Experiment gives Fe2O3 (298 K) a standard entropy of 87.44 J/(mol K).
Experiment gives SnS2 (berndtite, 298 K) a standard entropy of 87.5 J/(mol K).
Experiments find that TiBr4 (298 K) has a standard entropy of 243.5 J/(mol K).
Experiments find that HgI2 (yellow, 298 K) has a standard entropy of 190 J/(mol K).
Experiment gives KO2 (298 K) a standard entropy of 117 J/(mol K).
Experiment gives FeS2 (298 K) a standard entropy of 52.9 J/(mol K).
Experiments find that Sb2Se3 (orthorhombic, 298 K) has a standard entropy of 212.1 J/(mol K).
Experiments find that Mn (Fm-3m, γ, fcc) has a standard entropy of 32.3 J/(mol K).